Al0.4Ga0.6Sb (Eg = 1.16 eV) is a semiconductor.

PdSbSe has no band gap: it is a metal.

LaSb2 is a metallic conductor, and has no band gap.

How wide is the band gap in Mg3Sb2? It's around 0.82 eV.